{"formula": "Ba2Mn2Fe12O22 (R-3m, Y-type hexaferrite)", "source": "measured", "density [g/cm³]": 5.38}
{"formula": "NpF6 (Pnma, orthorhombic Pnma, calculated from X-ray cell)", "source": "measured", "density [g/cm³]": 5}
{"formula": "SnCl2 (solidified from melt, specific gravity 25/4 C, 298 K)", "source": "measured", "density [g/cm³]": 3.952}
{"formula": "CaMgSi2O6 (C2/c, diopside, 298 K)", "source": "measured", "density [g/cm³]": 3.26}
{"formula": "HgCl2 (given as specific gravity)", "source": "measured", "density [g/cm³]": 5.44}
{"formula": "Er3Fe5O12 (Ia-3d, garnet)", "source": "measured", "density [g/cm³]": 6.859}
{"formula": "(Al2O3)4(H2O) (akdalaite)", "source": "measured", "density [g/cm³]": 3.68}
{"formula": "Ag2O (cubic, 289.65 K)", "source": "measured", "density [g/cm³]": 7.14}
{"formula": "HfN (Fm-3m, B1, calculated from X-ray lattice constant)", "source": "measured", "density [g/cm³]": 13.94}
{"formula": "Mg (P63/mmc, hcp, 293 K)", "source": "measured", "density [g/cm³]": 1.737}
{"formula": "IF5 (273 K)", "source": "measured", "density [g/cm³]": 3.75}
{"formula": "Ni2MnGa (Fm-3m, powder, L2_1, X-ray density from cell with a = 5.825 A, 295 K)", "source": "measured", "density [g/cm³]": 8.14}
{"formula": "SrCl2(H2O)6 (288 to 298 K)", "source": "measured", "density [g/cm³]": 1.93}
{"formula": "Ce (Fm-3m, α, fcc, 93 K)", "source": "measured", "density [g/cm³]": 8.24}
{"formula": "CeS2", "source": "measured", "density [g/cm³]": 5.07}
{"formula": "Pb0.93Sn0.07Se (Fm-3m, NaCl type, 300 K)", "source": "measured", "density [g/cm³]": 8.13}
{"formula": "Si (amorphous, 300 K)", "source": "measured", "density [g/cm³]": 2.32}
{"formula": "Tl0.8K0.2Fe3(SO4)2(OH)6 (dorallcharite, X-ray density)", "source": "measured", "density [g/cm³]": 3.85}
{"formula": "Ni0.903Si0.097 (furnace-cooled from 1273 K, 293 K)", "source": "measured", "density [g/cm³]": 8.56}
{"formula": "Mg2SiO4 (Imma, β (wadsleyite), 298 K)", "source": "measured", "density [g/cm³]": 3.4729}
{"formula": "In (given as specific gravity, 293 K)", "source": "measured", "density [g/cm³]": 7.31}
{"formula": "Al4CoLa (Pmma, orthorhombic)", "source": "measured", "density [g/cm³]": 4.61}
{"formula": "NaCa2Fe5Al2Si6O22(OH)2 (C2/m, hastingsite)", "source": "measured", "density [g/cm³]": 3.5}
{"formula": "RbIn(SO4)2(H2O)12 (alum, 298 K)", "source": "measured", "density [g/cm³]": 2.107}